Experimental results

formula, source, density [g/cm³]
"Li2BaGeSe4 (tetragonal, calculated from X-ray cell)", experimental, 4.431
"B (fiber, 298 K)", experimental, 2.3